Laboratory data

- Ni (for Ni, 1223 to 1523 K): diffusion prefactor D0 (measured) 2.4 cm²/s